Values from experiment

Researchers measured NaCl (2p, for Na) and found that its core-level binding energy is 31.2 eV.
Researchers measured Au (4s, for Au) and found that its core-level binding energy is 762.3 eV.
When CaF2 (1s, relative to Fermi level, C 1s at 284.0 eV, for F) is measured, the core-level binding energy is 686.5 eV.
When V (V 2p3/2, for V) is measured, the core-level binding energy is 512.4 eV.